formula & method & hole mobility [cm²/(V s)] \\
\hline
GaAs (purest material available, drift, 300 K) & experiment & 400 \\
ZnTe (F-43m, zincblende, high purity, 300 K) & experiment & 100 \\